BaLi2Si (Pmmn, X-ray density) | lab-measured | density 2.99 g/cm³
LiNO3 (R-3c, trigonal (G0_1)) | lab-measured | density 2.36 g/cm³
Yb (Fm-3m, fcc) | lab-measured | density 6.973 g/cm³
KBF4 (printed as relative density) | lab-measured | density 2.5 g/cm³
Zr(BH4)4 | lab-measured | density 1.179 g/cm³
BaTiO3 (described as isotropic) | lab-measured | density 5.9 g/cm³
Ga (Cmce, orthorhombic, 293 K) | lab-measured | density 5.908 g/cm³
Rb | lab-measured | density 1.629 g/cm³
NpF3 (298 K) | lab-measured | density 9.12 g/cm³
Al2SiO4F1.404(OH)0.596 (topaz) | lab-measured | density 3.509 g/cm³
SrY2S4 (I-43d, Th3P4 type) | lab-measured | density 4.2 g/cm³
FeO (given as specific gravity) | lab-measured | density 5.7 g/cm³
Na11.5(AlO2)11.5(SiO2)9.7(PO2)2.8(OH)2.8(H2O)24.8 (zeolite P-A, zeolite A type, cubic, measured density, hydrated, 298 K) | lab-measured | density 2.11 g/cm³
CaHPO4 (P-1, triclinic) | lab-measured | density 2.9 g/cm³
RhGe1.5S1.5 (skutterudite-type, ordered anions, 298 K) | lab-measured | density 6.09 g/cm³
Ca2AsO4Cl (spodiosite type, orthorhombic) | lab-measured | density 3.41 g/cm³
PbWO4 (given as specific gravity) | lab-measured | density 8.46 g/cm³
Hf (293 K) | lab-measured | density 13.36 g/cm³
Pr6Ge3S14 (hexagonal, Dy6Ge2.5S14 type) | lab-measured | density 4.85 g/cm³
CdAl2S4 (Fd-3m, spinel, metastable high-pressure phase) | lab-measured | density 3.65 g/cm³
CaCO3 (Pnma, aragonite, 298 K) | lab-measured | density 2.93 g/cm³
Ra (298 K) | lab-measured | density 5.5 g/cm³
PbCl2 (cotunnite, 298 K) | lab-measured | density 5.8 g/cm³
W2B5 (hexagonal, theoretical density) | lab-measured | density 13.1 g/cm³